Measured properties

Experiment gives Ce (Fm-3m, fcc) a cohesive energy of 4.32 eV per atom. Experiments find that Bi (0 K) has a cohesive energy of 2.18 eV per atom. Experiment gives Xe (fcc) a cohesive energy of 0.16 eV per atom. Experiment gives Ta2N (atomization enthalpy at 298 K, 298 K) a cohesive energy of 7.98 eV per atom. Experiment gives ZrCl4 a cohesive energy of 4.28 eV per atom. Experiment gives Al (heat of sublimation) a cohesive energy of 3.3607 eV per atom. Experiments find that Sc (sublimation energy) has a cohesive energy of 3.7 eV per atom. Experiments find that LiCl (Fm-3m, NaCl structure) has a cohesive energy of 3.42 eV per atom. Experiment gives PdF2 a cohesive energy of 3.46 eV per atom. Experiments find that Sc (sublimation energy) has a cohesive energy of 3.92 eV per atom. Experiment gives CuGaTe2 (heat of atomization) a cohesive energy of 3.239 eV per atom. Experiment gives CaF2 a cohesive energy of 5.36 eV per atom. Experiments find that F (solid, at 298.15 K or the melting point, whichever is lower) has a cohesive energy of 0.867 eV per atom. Experiments find that Cu (heat of condensation) has a cohesive energy of 3.5 eV per atom. Experiment gives Ni (Fm-3m, fcc) a cohesive energy of 4.44 eV per atom. Experiments find that Al (sublimation enthalpy at 298 K, 298 K) has a cohesive energy of 3.37 eV per atom. Experiment gives Co (heat of sublimation) a cohesive energy of 4.43 eV per atom. Experiment gives Cu (sublimation energy at 0 K, 0 K) a cohesive energy of 3.55 eV per atom. Experiments find that Zr (sublimation enthalpy) has a cohesive energy of 6.34 eV per atom. Experiment gives Th (tabulated as surface binding energy, taken equal to cohesive energy) a cohesive energy of 6.2 eV per atom. Experiments find that FeS (NiAs type) has a cohesive energy of 4.14 eV per atom. Experiment gives Fe (Im-3m, bcc) a cohesive energy of 4.2 eV per atom. Experiments find that I (heat of atomization at 25 C, 298 K) has a cohesive energy of 1.11 eV per atom. Experiments find that Hg (solid, 0 K) has a cohesive energy of 0.67 eV per atom. Experiments find that MgF2 (P42/mnm, rutile) has a cohesive energy of 4.91 eV per atom. Experiments find that Pd (corrected for zero-point effects) has a cohesive energy of 3.92 eV per atom. Experiment gives Al a cohesive energy of 3.4 eV per atom. Experiment gives NaBr a cohesive energy of 2.95 eV per atom. Experiments find that AgGaTe2 has a cohesive energy of 2.81 eV per atom. Experiment gives Mo (heat of sublimation at 298 K, 298 K) a cohesive energy of 6.75 eV per atom. Experiments find that I (enthalpy of atomisation at 298.15 K, 298.15 K) has a cohesive energy of 1.107 eV per atom. Experiments find that RbF has a cohesive energy of 3.55 eV per atom.